Reported measurements

## Na6Mo7O24(H2O)14 (Pca21, orthorhombic, X-ray density)
Lab-measured results
density: 2.8 g/cm³